compound	elastic constant C44 (experimental) [GPa]
CaF2 (195 K)	34.9
ZnS (F-43m, zincblende)	44.3
SiO2 (quartz)	58.65
C (Fd-3m, diamond)	580
Si	78
NH4Cl (solid, 300 K)	8.6
LiBr (Fm-3m, NaCl structure, adiabatic, extrapolated to 0 K, 0 K)	20.52
Mn2SiO4 (olivine, 298 K)	45.3